Laboratory data

composition	band gap (measured) [eV]
CdSe0.4Te0.6 (minimum of gap versus composition)	1.32
HfO2	5.68
AlAs (zincblende, 300 K)	2.15
Li4CdGe2S7 (monoclinic, approximate)	3.6
ZnTe (286 K)	2.15
AlAs (F-43m, zincblende, indirect, X minimum, 4 K)	2.22
InP (low-temperature value)	1.42
Si (linear extrapolation to 0 K, approximate, 0 K)	1.12
Si (Fd-3m, diamond, rounded value)	1.0
KInSnSe4 (γ, cubic)	1.49
SiC (6H, indirect, approximate)	3.0
GaAs (direct, extrapolated to 0 K (Varshni fit), 0 K)	1.52